Values from experiment

CeAu2Sn2 | experimental | Curie-Weiss temperature -0.4 K
TbFeSi3 | experimental | Curie-Weiss temperature 47 K
RbFeCl3 (polycrystal, 6H) | experimental | Curie-Weiss temperature -134 K
UN | experimental | Curie-Weiss temperature -325 K
TbS | experimental | Curie-Weiss temperature -36 K
Pr (P63/mmc, α, polycrystal or average) | experimental | Curie-Weiss temperature 0 K
Rh0.995Fe0.005 (from excess susceptibility of dilute Fe) | experimental | Curie-Weiss temperature -10 K
Fe2F5(H2O)7 (fit from 20 K to RT) | experimental | Curie-Weiss temperature -5 K